Values from experiment

compound	density (experimental) [g/cm³]
Sr (293 K)	2.582
LiBO2(H2O)8 (trigonal, 288 K)	1.38
P (red, 293 K)	2.35
W (polycrystal, sintered bar)	19.3